Laboratory data

Task: give the experimental result for GaAs (for O).
Answer: diffusion prefactor D0 0.002 cm²/s

Task: give the experimental result for Li (for Ag, 340 to 433 K).
Answer: diffusion prefactor D0 0.37 cm²/s

Q: What diffusion prefactor D0 has been measured for Sn (for Ni, along c, 298 to 373 K)?
A: 0.0192 cm²/s.

Q: What diffusion prefactor D0 has been measured for Ag0.9345Cu0.0655 (for Ag, 973 to 1123 K)?
A: 0.51 cm²/s.

Q: What diffusion prefactor D0 has been measured for UO2 (fluorite, stoichiometric, volume diffusion, for U)?
A: 0.65 cm²/s.

Task: give the experimental result for Fe (polycrystal, α, for Ni, 953 to 1073 K).
Answer: diffusion prefactor D0 1.3 cm²/s

Q: What diffusion prefactor D0 has been measured for Ag2SO4 (β, for Ag, 523 to 703 K)?
A: 6.7e-05 cm²/s.

Q: What diffusion prefactor D0 has been measured for Si (neutral defect component, equilibrium, for Ga)?
A: 0.374 cm²/s.

Task: give the experimental result for GaAs (fast diffusion component, for Ag).
Answer: diffusion prefactor D0 0.0004 cm²/s

Q: What diffusion prefactor D0 has been measured for SiO2 (amorphous, for H+)?
A: 1 cm²/s.

Q: What diffusion prefactor D0 has been measured for Si (diamond, intrinsic, for Si, 1128 to 1661 K)?
A: 530 cm²/s.

Q: What diffusion prefactor D0 has been measured for ZnTe (for Te, 1000 to 1250 K)?
A: 20000 cm²/s.

Q: What diffusion prefactor D0 has been measured for Fe0.9Ni0.1 (polycrystal, chemical interdiffusion coefficient, for Ni, 1193 to 1573 K)?
A: 0.0479 cm²/s.

Task: give the experimental result for CaF2 (Fm-3m, fluorite, extrinsic, for Ca).
Answer: diffusion prefactor D0 0.0001 cm²/s

Task: give the experimental result for Cu (for Ge, 1113 to 1323 K).
Answer: diffusion prefactor D0 0.315 cm²/s

Q: What diffusion prefactor D0 has been measured for GaAs (for Se)?
A: 3000 cm²/s.